formula	unit cell (lab-measured)
YbSi2 (P6/mmm, AlB2 type)	a = 3.77 Å, c = 4.1 Å
(NH4)6Tb4(SO4)9(H2O)2	a = 9.01 Å, b = 18.32 Å, c = 21.39 Å